By experiment, one obtains for LiH3(SeO3)2 a piezoelectric coefficient d12 of -22.3 pC/N.